Laboratory data

In the laboratory, TiO2 (anatase) shows a band gap of 3.21 eV.
In the laboratory, EuTe (Fm-3m, 4f-5d, optical spectroscopy) shows a band gap of 2.0 eV.